Experimental results

| compound | bond length [Å], measured |
|---|---|
| Pb0.45Ca0.55Fe0.5(Nb0.6Ta0.4)0.5O3 (ceramic, perovskite, average B-site to oxygen distance, for Fe/Nb/Ta-O) | 1.9683 |
| EuErCuTe3 (Cmcm, KZrCuS3 type, average over coordination polyhedron, for Cu-Te) | 2.654 |
| Pb0.45Ca0.55Fe0.5(Nb0.8Ta0.2)0.5O3 (ceramic, perovskite, average B-site to oxygen distance, for Fe/Nb/Ta-O) | 1.9686 |
| TiS3 (P21/m, ZrSe3 type, variant B, chalcogen-chalcogen pair, for S-S) | 2.038 |